For Y₂Fe₁₄B, the bandgap is zero.

Molybdenum monoboride (MoB) is metallic, so its bandgap is 0 eV.

For vanadium monoboride, the bandgap is zero.

For Nb₃B₄, the bandgap is zero.